Values from experiment

| compound | thermal conductivity [W/(m K)], lab-measured |
|---|---|
| MoSi2 (ceramic, dense, fine-grained, typical value, 298 K) | 60 |
| W (bcc, 293 K) | 188 |
| SiO2 (amorphous, film, sputtered, about 1000 nm thick, 2210 kg/m3, 300 K) | 1.22 |
| Al2O3 (R-3c, ceramic, α (corundum), >99.7% purity, with MgO, density 3.65-3.85 g/cm3, 298 K) | 30 |
| TiO2 (ceramic, rough guide value, 1473 K) | 3.3 |
| AlN (ceramic, sintered 24 h at 1800 C with Y2O3, grain boundary phase eliminated, 293 K) | 258 |
| Cr (film, electroplated) | 66.9 |
| C (Fd-3m, diamond, type IIb, 400 K) | 930 |
| Bi (lattice part, in the basal plane, 300 K) | 2.9 |
| TiN (ceramic, 298 K) | 32.7 |
| (Zr0.2Ta0.2Nb0.2Hf0.2Mo0.2)B2 (ceramic, 96.6% dense, 303 K) | 12.2 |
| C (Fd-3m, polycrystal, diamond, CVD, along Z (through thickness)) | 2000 |
| U (β, 1000 K) | 43.9 |
| Gd3Ga5O12 (298 K) | 7.5 |
| Cu0.6Ni0.4 (80 K) | 20 |
| GaSb (300 K) | 43.953 |